Measured properties

According to lab measurements, CaCO3 (at 1000 nm, hexagonal, in the basal plane) has a refractive index of 1.6.